According to lab measurements, Si (Fd-3m, diamond, fast transverse mode, along [110], 298 K) has a transverse speed of sound of 5824 m/s.

According to lab measurements, W (Im-3m, polycrystal, bcc) has a transverse speed of sound of 2879 m/s.